Measured properties

[measured] Mg: bulk modulus = 34.6 GPa
[measured] SrF2 (Fm-3m, fluorite, adiabatic, 300 K): bulk modulus = 69.87 GPa
[measured] CeFe4P12 (Im-3, filled skutterudite): bulk modulus = 162 GPa
[measured] CsBr: bulk modulus = 14.3 GPa
[measured] NbC0.97 (ceramic, hot-pressed, extrapolated to zero porosity, 298 K): bulk modulus = 296 GPa
[measured] KN3: bulk modulus = 18.6 GPa
[measured] PbS: bulk modulus = 52 GPa
[measured] Rb (4 K): bulk modulus = 2.92 GPa
[measured] Fe3Al2(SiO4)3 (Ia-3d, almandine): bulk modulus = 178 GPa
[measured] BaS (powder, isothermal, pressure derivative assumed 5.5): bulk modulus = 55.1 GPa
[measured] Mg2SiO4 (wadsleyite, adiabatic, anhydrous): bulk modulus = 174 GPa
[measured] Nb3Sn (Pm-3n, A15, adiabatic, 35 K): bulk modulus = 165 GPa
[measured] PbS (galena, 298 K): bulk modulus = 52.88 GPa
[measured] Pb: bulk modulus = 41.5 GPa
[measured] MgSiO3 (ilmenite, adiabatic, Voigt-Reuss-Hill average, 298 K): bulk modulus = 212 GPa
[measured] KCl: bulk modulus = 21 GPa
[measured] Al3BC3 (ceramic): bulk modulus = 123 GPa
[measured] Fe3Al2Si3O12 (Ia-3d, almandite (garnet), isothermal, K' fixed at 4.0, 298 K): bulk modulus = 180 GPa
[measured] W: bulk modulus = 332 GPa
[measured] Zn4Si2O7(OH)2(H2O) (hemimorphite, adiabatic, Hill average from single-crystal moduli): bulk modulus = 74 GPa
[measured] ZnO (P63mc, wurtzite, average computed from measured stiffnesses): bulk modulus = 143 GPa
[measured] Na (4 K): bulk modulus = 7.34 GPa
[measured] MnF2: bulk modulus = 88.3 GPa
[measured] CsBr (cubic, from single-crystal elastic constants, 77 K): bulk modulus = 17.6 GPa
[measured] Na (adiabatic, 299 K): bulk modulus = 6.88 GPa
[measured] Al2O3 (ceramic, commercial grade AD-999, 298 K): bulk modulus = 228 GPa
[measured] Si (Fd-3m, cubic diamond, 298 K): bulk modulus = 98 GPa
[measured] ZrO2 (powder, high-pressure orthorhombic-I, isothermal, zero-pressure value from 10-25 GPa data, derivative assumed 5): bulk modulus = 220 GPa
[measured] Rh (measurement temperature between 1 and 300 K): bulk modulus = 270.4 GPa
[measured] Ti (β, adiabatic, just above the transformation temperature to the β-phase): bulk modulus = 89.6 GPa
[measured] NaCl: bulk modulus = 25 GPa
[measured] Ca5(PO4)3OH (powder, apatite, natural mineral, isotropic compact, extrapolated from high pressure to full density): bulk modulus = 89 GPa